- HgBa2CuO4: unit cell (measured) a = 3.85 Å, c = 9.5 Å
- Rb3GaP2 (orthorhombic): unit cell (measured) a = 14.63 Å, b = 24.89 Å, c = 9.16 Å